## Ag0.829Cd0.171 (partial (intrinsic) coefficient in concentration gradient, for Cd, 1073.5 K)
Measured results
diffusion coefficient: 1.07e-08 cm²/s

## Al2O3 (lattice diffusion, for O, 1673 K)
Measured results
diffusion coefficient: 1e-17 cm²/s

## Ag (for O, 973 K)
Measured results
diffusion coefficient: 2e-05 cm²/s

## Fe (γ, for C, 1373 K)
Measured results
diffusion coefficient: 6.7e-07 cm²/s

## Al (interdiffusion, 1.26 at.% Ag initially, for Ag, 846 K)
Measured results
diffusion coefficient: 3.5e-09 cm²/s

## Fe (γ, for Ni, 1373 K)
Measured results
diffusion coefficient: 8e-12 cm²/s

## Fe (Im-3m, δ (bcc), dilute, for O, 1723 K)
Measured results
diffusion coefficient: 4.1e-05 cm²/s

## Cr9.2Ni79Co11.8 (fcc, ternary interdiffusion, main coefficient, Co as solvent, solvent-fixed frame, for Cr, 1573 K)
Measured results
diffusion coefficient: 1.25e-09 cm²/s

## Co0.103Ni0.314Fe0.583 (fcc, main ternary interdiffusion coefficient, Fe solvent-fixed frame, for Co, 1588 K)
Measured results
diffusion coefficient: 4e-10 cm²/s

## La0.6Sr0.4Co0.8Fe0.2O3 (tracer diffusion, for O, 973 K)
Measured results
diffusion coefficient: 2e-08 cm²/s

## Pu (1.7 at% Mg, for Mg, 807 K)
Measured results
diffusion coefficient: 2.35e-10 cm²/s

## La0.65Sr0.35MnO3 (oxygen tracer diffusion, for O, 1173 K)
Measured results
diffusion coefficient: 4e-14 cm²/s

## CoO (chemical diffusion coefficient, Cr-doped x=3.86e-3, in air, for Co, 1573 K)
Measured results
diffusion coefficient: 9.96e-06 cm²/s

## LiGa (chemical diffusion coefficient (not self-diffusion), maximum within phase's composition range, for Li, 688 K)
Measured results
diffusion coefficient: 6.8e-05 cm²/s

## LaCoO3 (tracer, oxygen-deficient (3-delta), pO2 4.5 kPa, for O, 1073 K)
Measured results
diffusion coefficient: 2e-11 cm²/s

## Zr (α, for Fe, 1071 K)
Measured results
diffusion coefficient: 3.5e-07 cm²/s